Experimental results

- Ba0.3Nd0.7CoO3 (pseudocubic, high-energy line, 57Co-doped sample as source, against 310 stainless steel, for Fe, 477 K): isomer shift (experimental) 0.29 mm/s
- LaFe12B6 (18h site, relative to α-Fe, read from figure, for Fe, 298 K): isomer shift (experimental) 0.012 mm/s
- Sb (relative to InSb, for Sb): isomer shift (experimental) -2.8 mm/s
- NpCo2 (relative to NpAl2, for Np, 4.2 K): isomer shift (experimental) -22 mm/s
- Li0.60Fe2.30Sb0.11O4 (spinel, relative to BaSn(Sb)O3 at 100 K, for Sb, 100 K): isomer shift (experimental) -0.2 mm/s
- Fe2.9Sn0.1O4 (powder, against CaSnO3 source at same temperature; magnetic pattern, Sn4+, for Sn, 80 K): isomer shift (experimental) 0.17 mm/s
- Fe1.7Mg0.3Al4Si2O10(OH)4 (chloritoid, relative to Fe; octahedral Fe2+, for Fe, 298 K): isomer shift (experimental) 1.15 mm/s
- EuNd2Se4 (151Eu, Eu2+, against Eu2O3, for Eu, 298 K): isomer shift (experimental) -12.9 mm/s
- SnO (amorphous, film, relative to BaSnO3; SnO component of as-deposited film, 3.6% oxygen, for Sn, 295 K): isomer shift (experimental) 2.73 mm/s
- SmS (relative to 149Eu in EuF3 source, for Sm): isomer shift (experimental) -0.72 mm/s
- Li7Sn3 (relative to BaSnO3, 2e site, for Sn, 298 K): isomer shift (experimental) 2.17 mm/s
- TeO2 (against 125I/Cu, for Te, 82 K): isomer shift (experimental) 0.69 mm/s
- Fe2O3 (R-3c, powder, hematite, relative to alpha-Fe at room temperature; natural hematite in red ochre, for Fe, 298 K): isomer shift (experimental) 0.37 mm/s
- Sb2O3 (powder, orthorhombic, relative to SnO2 source, for Sb, 78 K): isomer shift (experimental) -11.33 mm/s
- FeTe1.50 (powder, doublet I, relative to Co57 in Pd source, for Fe, 298 K): isomer shift (experimental) 0.34 mm/s
- K3FeO4 (relative to alpha-Fe, for Fe): isomer shift (experimental) -0.55 mm/s